Values from experiment

By experiment, one obtains for AgErSe2 (orthorhombic, AgErSe2 type) a unit cell of a = 4.2 Å, b = 6.84 Å. By experiment, one obtains for CsHF2 (β, body-centred cubic, 353 K) a unit cell of a = 4.21 Å. Measurements on CaGeO3 (orthorhombic perovskite) yield a unit cell of a = 5.261 Å, b = 5.269 Å, c = 7.445 Å. By experiment, one obtains for CoV2O4 (Fd-3m, polycrystal, spinel) a unit cell of a = 8.401 Å. By experiment, one obtains for Pb5Sb4S11 (α, boulangerite, monoclinic) a unit cell of a = 21.5 Å. Measurements on AlP (300 K) yield a unit cell of a = 5.45 Å. By experiment, one obtains for UHg2 (P6/mmm, AlB2 type) a unit cell of a = 4.98 Å, c = 3.22 Å. Measurements on NbI4 (α, orthorhombic cell, Z = 8) yield a unit cell of a = 7.67 Å, b = 13.28 Å, c = 13.93 Å. Measurements on KAl3(SO4)2(OH)6 (alunite) yield a unit cell of a = 6.981 Å, c = 17.331 Å. By experiment, one obtains for MgSiO3 (enstatite, 298 K) a unit cell of a = 8.829 Å, b = 18.22 Å, c = 5.192 Å. By experiment, one obtains for LiMn0.5Ti1.5O4 (spinel) a unit cell of a = 8.44 Å. Measurements on FeNi2S4 (Fd-3m, violarite, spinel type, 298 K) yield a unit cell of a = 9.464 Å. Measurements on BaCr2Fe10O19 (P63/mmc, ceramic, M-type hexagonal) yield a unit cell of a = 5.853 Å, c = 22.949 Å. Measurements on Al2SiO5 (kyanite, 298 K) yield a unit cell of a = 7.119 Å. Measurements on KCaNaXeO6 (I4/m, powder, double perovskite) yield a unit cell of a = 5.75 Å, c = 8.156 Å. Measurements on Al4Ce (orthorhombic) yield a unit cell of c = 10.092 Å. Measurements on CrSe (P63/mmc, NiAs type, 298 K) yield a unit cell of a = 3.71 Å, c = 6.03 Å. By experiment, one obtains for ZrMn0.5Ni1.5 (Fd-3m, C15, nominal composition, Zr7Ni10 also present) a unit cell of a = 7.021 Å. Measurements on K2BaNi(NO2)6 (cubic) yield a unit cell of a = 10.78 Å. By experiment, one obtains for Pd17Se15 (Pm-3m, palladseite) a unit cell of a = 10.635 Å. Measurements on Bi2S3 (film, orthorhombic, 298 K) yield a unit cell of a = 11.215 Å, b = 11.35 Å, c = 4.07 Å. Measurements on KSH (Fm-3m, β (B1), above 440 K) yield a unit cell of a = 6.6 Å. By experiment, one obtains for Ca2(UO2)3O2(PO4)2(H2O)7 (phurcalite) a unit cell of a = 17.415 Å, b = 16.035 Å, c = 13.598 Å. Measurements on ZnCsPO4 (intermediate-temperature form, NH4LiSO4-type framework) yield a unit cell of a = 9.246 Å, b = 5.468 Å, c = 9.359 Å.